Experimental results

composition, source, activation energy of diffusion [eV]
"Si (interstitial impurity, for O)", measured, 2.54
"Na (bcc, for Na)", measured, 0.435
"AgCl (Fm-3m, NaCl type, for Ag, 423 to 623 K)", measured, 0.89
"Ge (for Ge, 822 to 1164 K)", measured, 3.14
"Fe (α, bcc, for Fe)", measured, 2.5
"Al0.3Ga0.7As (film, MBE-grown, Si-doped, AlN-capped anneal, for Si, 1023 to 1323 K)", measured, 1.4
"Zr (α, for Zn, 1002 to 1114 K)", measured, 2.32
"W (Im-3m, bcc, for W)", measured, 6.5
"Si (intrinsic, for Si, 1323 to 1663 K)", measured, 5.02
"Si (electronically intrinsic conditions, total As diffusion, for As)", measured, 4.2
"TaC (for C, 2373 to 2923 K)", measured, 3.9331
LiNbO3 (for Zn), measured, 1.6
"Ge (interstitial diffusion, for He)", measured, 0.7
"GaSb (self-diffusion, single crystal or slightly polycrystalline, for Ga)", measured, 3.15
"Lu (hcp, H migration in alpha-phase LuHc, c = 0.18-0.25, from short-range-order relaxation, for H, 160 to 190 K)", measured, 0.45
"BaF2 (Fm-3m, fluorite type, for F, 623 to 1213 K)", measured, 1.6
"Ta (α, for H, 273 to 433 K)", measured, 0.15177
"Ca0.67Na0.33Al1.67Si2.33O8 (plagioclase, in air, for Ba, along perpendicular to [010])", measured, 3.5342
"Si (amorphous, film, a-Si:H, hydrogenated amorphous silicon, plasma-grown, dense, for H)", measured, 1.49
"Si (previously accepted value, for P)", measured, 3.66
"SiO2 (amorphous, film, ion implanted, O2/H2O ambient, diffusion toward surface, for Sb)", measured, 2.25
"InP (for Mn, 923 to 1023 K)", measured, 2.9
"Ge (unstrained, for Ge)", measured, 3.09
"NaCl (vacancy pair component, for Na, 823 to 1033 K)", measured, 1.96
Ge (for Zn), measured, 2.7
"Si (intrinsic diffusion, low doping, for B)", measured, 3.46
"TiO2 (P42/mnm, rutile, for Ti, along a, 1470 to 1783 K)", measured, 2.11
"PbSe (doped with 0.5 mol% Bi2Se3, n-type, for Pb, 673 to 1073 K)", measured, 1.61
"Ni (low-temperature regime, from jump frequencies in dilute Ni alloys, for H, 120 to 155 K)", measured, 0.35
Si (for Bi), measured, 3.85
"Ge (Fd-3m, diamond cubic, self-diffusion, for Ge)", measured, 3.14
"Nb (low-temperature branch, for H)", measured, 0.068